formula	melting point (lab-measured) [°C]
Ar (solid)	-189